HgCr2S4 is known to have a bandgap of approximately 1.4 eV. Ag2CrO4 is known to have a bandgap of 1.8 eV.